Q: What bulk modulus has been measured for ZrW2O8 (cubic)?
A: 72 GPa.

Task: give the experimental result for Y (isothermal).
Answer: bulk modulus 45 GPa

Q: What bulk modulus has been measured for MgO (Fm-3m, periclase)?
A: 163 GPa.

Q: What bulk modulus has been measured for Mg3Al2Si3O12 (Ia-3d, pyrope garnet, isothermal, 298 K)?
A: 175 GPa.

Q: What bulk modulus has been measured for Mg0.76Fe0.24O (ferropericlase, adiabatic)?
A: 165 GPa.

Task: give the experimental result for Fe3O4 (Fd-3m, magnetite, spinel, isothermal, K' fixed at 4, 298 K).
Answer: bulk modulus 187 GPa

Task: give the experimental result for C70 (monoclinic, 236 K).
Answer: bulk modulus 10 GPa

Task: give the experimental result for BN (cubic).
Answer: bulk modulus 377 GPa